[lab-measured] Ni44Co6Mn40Sn10 (monoclinic martensite): unit cell = a = 4.407 Å, b = 5.643 Å, c = 21.69 Å
[lab-measured] Cu39S28 (spionkopite): unit cell = a = 22.962 Å, c = 41.429 Å
[lab-measured] KPrP4O12 (β): unit cell = a = 8.1 Å, b = 12.39 Å, c = 11.16 Å
[lab-measured] NiRb(PO3)3 (orthorhombic): unit cell = a = 5.087 Å, b = 11.82 Å, c = 12.88 Å
[lab-measured] B10.4C: unit cell = a = 5.651 Å, c = 12.196 Å
[lab-measured] Au6Hg5 (P63/mcm, hexagonal): unit cell = a = 7.019 Å, c = 10.184 Å
[lab-measured] Sr (Im-3m, bcc, 99.5% pure sample, 887 K): unit cell = a = 4.85 Å
[lab-measured] Li12Si7: unit cell = a = 8.566 Å, b = 19.701 Å, c = 14.299 Å
[lab-measured] DyBa2Cu3O6.65 (film, 123 structure, c-oriented MBE film on MgO, annealed in oxygen at 500 C, oxygen content inferred from c, films typically contain Mo and As impurities): unit cell = c = 11.756 Å
[lab-measured] AlWO4: unit cell = a = 9.069 Å, b = 5.705 Å, c = 4.541 Å
[lab-measured] FePd (P4/mmm, L1_0, small primitive tetragonal cell): unit cell = a = 2.73 Å, c = 3.73 Å
[lab-measured] Sr2CuO2F2 (fluorine content 2+δ): unit cell = a = 5.394 Å, b = 5.513 Å, c = 13.468 Å